Laboratory data

Task: give the experimental result for MgAlBO4 (sinhalite).
Answer: unit cell a = 4.33 Å, b = 9.88 Å, c = 5.67 Å

Q: What unit cell has been measured for Ca9.8Sb0.2(PO4)6F2 (P63/m, apatite)?
A: a = 9.38 Å, c = 6.89 Å.

Task: give the experimental result for Cd(MnO4)2(H2O)6 (H4_11 type).
Answer: unit cell a = 15.97 Å, c = 5.3 Å

Task: give the experimental result for VCl2(H2O)2.
Answer: unit cell a = 7.31 Å, b = 8.78 Å, c = 3.59 Å

Q: What unit cell has been measured for NO?
A: a = 6.55 Å, b = 3.96 Å, c = 5.81 Å.

Q: What unit cell has been measured for ThO2 (Fm-3m, fluorite type)?
A: a = 5.6 Å.

Q: What unit cell has been measured for CsGaSnS4 (α, orthorhombic)?
A: a = 17.57 Å.

Task: give the experimental result for CaB2Si2O8 (danburite).
Answer: unit cell a = 8.04 Å, b = 7.74 Å, c = 8.77 Å

Q: What unit cell has been measured for ZnIn2S4 (polytype with 12 S layers per cell, 49.4 mol% ZnS by microprobe)?
A: a = 3.85 Å, c = 36.9 Å.

Q: What unit cell has been measured for Al2O3 (hexagonal, 298 K)?
A: a = 4.76 Å, c = 12.99 Å.

Task: give the experimental result for Cu0.027Zn0.973 (η, hexagonal).
Answer: unit cell a = 2.67 Å, c = 4.82 Å

Q: What unit cell has been measured for TiO2 (P42/mnm, rutile type)?
A: a = 4.6 Å, c = 2.94 Å.

Q: What unit cell has been measured for PbEr0.5Nb0.5O3 (ceramic, perovskite, pseudomonoclinic cell of orthorhombic Bmm2, pseudomonoclinic perovskite subcell)?
A: a = 4.22 Å, b = 4.09 Å, c = 4.22 Å.

Q: What unit cell has been measured for SiC (P63mc, moissanite, 6 formula units per cell)?
A: a = 3.08 Å, c = 15.07 Å.

Task: give the experimental result for Al2CuLi (P6/mmm, T1).
Answer: unit cell a = 4.97 Å, c = 9.35 Å

Q: What unit cell has been measured for OsAsTe (arsenopyrite type, 298 K)?
A: b = 6.31 Å.

Task: give the experimental result for CoSi.
Answer: unit cell a = 4.44 Å

Task: give the experimental result for SrCaF4 (Fm-3m, fluorite type).
Answer: unit cell a = 5.62 Å

Q: What unit cell has been measured for KAlSi3O8 (microcline, triclinic)?
A: a = 8.58 Å, b = 12.96 Å, c = 7.22 Å.

Task: give the experimental result for BaSnF4 (powder, tetragonal, precipitated and leached in water, crystallites about 7 by 21 nm).
Answer: unit cell a = 4.36 Å, c = 11.41 Å

Q: What unit cell has been measured for NaAlSiO4 (carnegieite, cubic, high-temperature form, not stable at room temperature)?
A: a = 7.38 Å.

Q: What unit cell has been measured for EuBa2ZrO5.5 (Fm-3m)?
A: a = 8.42 Å.

Task: give the experimental result for Se (P3121, grey, A8, 293 K).
Answer: unit cell a = 4.36 Å, c = 4.96 Å

Q: What unit cell has been measured for Gd2Al (Er2Al type)?
A: a = 7.69 Å, b = 9.24 Å, c = 11.21 Å.

Task: give the experimental result for Y0.05Mo0.05Er0.2Bi0.7O1.575 (Fm-3m, ceramic, δ (face-centred cubic), 298 K).
Answer: unit cell a = 5.5 Å

Q: What unit cell has been measured for Hf5Sb3Cu (P63/mcm, Hf5Sn3Cu type)?
A: a = 8.48 Å, c = 5.72 Å.

Task: give the experimental result for Ti5Si3 (P63/mcm, D8_8).
Answer: unit cell a = 7.47 Å, c = 5.16 Å

Task: give the experimental result for Er2SiO5 (RE Oxy B type, monoclinic, I2/c setting).
Answer: unit cell a = 10.33 Å, b = 6.69 Å, c = 12.37 Å

Task: give the experimental result for Nb3Ge (Pm-3n, Cr3Si type, Ge-rich limit of homogeneity range).
Answer: unit cell a = 5.17 Å

Q: What unit cell has been measured for NaF (298 K)?
A: a = 4.62 Å.

Q: What unit cell has been measured for La2MgNi9 (R-3m, LaMg2Ni9 type)?
A: a = 5.03 Å, c = 24.3 Å.

Task: give the experimental result for Cu2MnSiS4 (orthorhombic).
Answer: unit cell c = 6.19 Å